| compound | refractive index, experimental |
|---|---|
| SiO2 (at 589 nm, quartz, mean over optical directions) | 1.5 |
| ZnSO4(H2O)7 (at 656.3 nm, goslarite, greatest principal value) | 1.5 |
| ZnS (at 2400 nm) | 2.3 |
| TlCl (Pm-3m, at 436 nm, CsCl type) | 2.4 |
| Na3K6Ti2Al2Si8O26Cl3 (C2/m, at 589 nm, altisite, greatest principal value) | 1.7 |
| Pb4(SO4)(CO3)2(OH)2 (at 589 nm, leadhillite, middle principal value) | 2 |
| KAlSi3O8 (at 589 nm, microcline, greatest principal value) | 1.5 |
| SrMoO4 (I41/a, Nd-doped laser crystal, along c) | 1.9 |
| Li2SiO3 (at 589 nm, in the basal plane) | 1.6 |
| NaNO2 (typical value, middle principal value) | 1.4 |
| NaCa3(UO2)(CO3)3(SO4)F(H2O)10 (Cmmm, at 589 nm, schröckingerite, natural, Argentina, greatest principal value) | 1.5 |
| Zn2SiO4 (R-3, at 589 nm, willemite, greatest principal value) | 1.7 |
| Ge (at 600 nm, measured in nitrogen atmosphere, 300 K) | 5.6 |
| CdTe (film, at 550 nm) | 3.3 |
| Ca4Al2O7(SiO2)(H2O)12 (at 589 nm, in the basal plane) | 1.5 |
| Se (at 10600 nm, trigonal, in the basal plane) | 2.8 |
| GaSe (at 632.8 nm, along c) | 2.7 |
| LiAlSiO4(H2O)2 (at 589 nm, greatest principal value) | 1.5 |
| LiNb0.08Ta0.92O3 (at 632.8 nm, in the basal plane, 293 K) | 2.2 |
| NaNO3 (at 687 nm, in the basal plane) | 1.6 |
| LiNbO3 (at 435.8 nm, 5 mol% MgO-doped, Li/Nb = 0.97, in the basal plane) | 2.4 |
| MoSi2 (I4/mmm, at 1239.8 nm, C11b, in the basal plane) | 4.8 |
| NaCl (at 2000 nm, cubic) | 1.5 |
| ZrSiO4 (at 589 nm, zircon, birefringent crystal, 293 K) | 1.9 |